Values from experiment

| composition | Knoop hardness [kgf/mm²], experimental |
|---|---|
| B | 3300 |
| KCl | 7 |
| CsBr | 18 |
| SiO2 (amorphous, fused silica, 200 g load) | 461 |
| Cu (polycrystal, electrodeposited, acid sulfate bath without additives, coarse columnar, 100 g load) | 53 |
| CaF2 (Fm-3m, fluorite) | 163 |
| SiC (50 g load) | 2130 |
| Al2O3 (ceramic, 99+% alumina, sintered, 1000 g load) | 2000 |
| W (Im-3m, (111) face, bcc, along [1-10]) | 337 |
| CdS (25 g load) | 122 |
| B4C (100 g load) | 3490 |
| NaCl (along [100]) | 19 |
| Al2O3 (R-3c, sapphire, 100 g load) | 2010 |
| Co (100 g load, mechanically polished) | 279 |
| SnO2 (tetragonal) | 1400 |
| TiO2 | 879 |